Q: What unit cell has been measured for NpI3 (orthorhombic)?
A: a = 14 Å, b = 4.29 Å, c = 9.93 Å.

Task: give the experimental result for Zn2V2O7 (powder, α).
Answer: unit cell a = 7.426 Å, b = 8.317 Å, c = 10.089 Å

Q: What unit cell has been measured for Pu2Ge3 (P6/mmm, hexagonal)?
A: a = 3.975 Å, c = 4.2 Å.

Q: What unit cell has been measured for RhCr3 (Pm-3n, β A15, annealed 450 h at 1020 °C)?
A: a = 4.674 Å.

Task: give the experimental result for Co2SiO4 (Fd-3m, spinel).
Answer: unit cell a = 8.137 Å

Task: give the experimental result for Dy0.22Ta0.67W0.33O3 (cubic perovskite).
Answer: unit cell a = 3.832 Å

Task: give the experimental result for Fe8N (I4/mmm, tetragonal, metastable phase, also written Fe16N2).
Answer: unit cell a = 5.72 Å, c = 6.292 Å

Task: give the experimental result for Be (Im-3m, β, bcc, high-temperature phase, above 1270 C).
Answer: unit cell a = 2.551 Å

Task: give the experimental result for Rb (bcc).
Answer: unit cell a = 5.59 Å

Q: What unit cell has been measured for Ga3Pu (R-3m, β)?
A: a = 6.178 Å, c = 28.031 Å.

Task: give the experimental result for NiTi2 (Fd-3m, η).
Answer: unit cell a = 11.2 Å

Q: What unit cell has been measured for NH4ZnBP2O8 (triclinic)?
A: a = 7.437 Å, b = 7.612 Å, c = 7.85 Å.